Values from experiment

In the laboratory, Al2O3 (sapphire) shows a refractive index of 1.77.
According to lab measurements, MgF2 (P42/mnm, V-doped laser host) has a refractive index of 1.38.
In the laboratory, Na3AlF6 (at 589 nm, cryolite, weakly birefringent) shows a refractive index of 1.338.
According to lab measurements, Mn3B2O6 (at 589 nm, jimboite, greatest principal value) has a refractive index of 1.821.
According to lab measurements, BaTiO3 (tetragonal, in the basal plane) has a refractive index of 2.416.
In the laboratory, SrSO4 (at 656 nm, celestine, middle principal value, 293 K) shows a refractive index of 1.6212.
According to lab measurements, NaBF4 (at 589 nm, ferrucite, greatest principal value) has a refractive index of 1.3068.
In the laboratory, Ca5Si6O16(OH)2(H2O)6 (Imm2, at 589 nm, plombierite, middle principal value) shows a refractive index of 1.571.
In the laboratory, TlBr0.457I0.543 (at 1540 nm, KRS-5, smoothed tabulation, 298 K) shows a refractive index of 2.4062.
According to lab measurements, (UO3)5(SiO2)2(H2O)6 (Fddd, at 589 nm, soddyite, greatest principal value) has a refractive index of 1.712.
In the laboratory, CdO (lithium line, 298 K) shows a refractive index of 2.49.
In the laboratory, SiO2 (amorphous, at 155 nm) shows a refractive index of 1.702.
In the laboratory, Ca(OH)2 (P-3m1, at 589 nm, portlandite, in the basal plane) shows a refractive index of 1.575.
According to lab measurements, Al2O3 (film, at 2500 nm, indicative, varies with preparation) has a refractive index of 1.631.
In the laboratory, K2CrO4 (Pnma, at 589 nm, H1_6, least principal value) shows a refractive index of 1.7087.
In the laboratory, InAs (at 488 nm) shows a refractive index of 4.17.